formula, source, unit cell
KAlSi3O8 (high sanidine), measured, "a = 8.615 Å, b = 13.031 Å, c = 7.177 Å"
"GdCrO3 (GdFeO3 type, Pbnm)", measured, "a = 5.312 Å, b = 5.525 Å, c = 7.606 Å"
"BaFe0.95Y0.05O3 (Pm-3m, powder, cubic perovskite, oxygen-deficient (O3-δ), 298 K)", measured, a = 4.066 Å
"NiAs2 (marcasite, 298 K)", measured, c = 3.544 Å
Cs2AlCo2P3O12 (cubic), measured, a = 13.82 Å
Sc2Co21B6 (W2Cr21B6 type (tau)), measured, a = 10.542 Å
"Mg3N2 (Ia-3, D5_3 (bixbyite type))", measured, a = 9.94 Å
MoF3 (R-3c), measured, "a = 5.212 Å, c = 14.407 Å"
CeCoSn2 (CeNiSi2 type), measured, "a = 4.536 Å, b = 17.26 Å, c = 4.534 Å"
CaSb10O10S6 (sarabauite), measured, "a = 25.37 Å, b = 5.654 Å, c = 16.87 Å"
Al2CuLi (P6/mmm), measured, "a = 4.954 Å, c = 9.327 Å"
"Ni3Se2 (R32, α, heazlewoodite type)", measured, c = 7.249 Å
Sm6FeGe2S14 (hexagonal), measured, "a = 9.962 Å, c = 5.767 Å"
"BaFe12O19 (P63/mmc, ceramic, hexagonal, phase within Na0.5Bi0.5TiO3-BaFe12O19 composite, 298 K)", measured, "a = 5.9 Å, c = 23.215 Å"
Mn2AsO4(OH) (sarkinite), measured, "a = 12.779 Å, b = 13.596 Å, c = 10.208 Å"
ThB66 (cubic), measured, a = 23.46 Å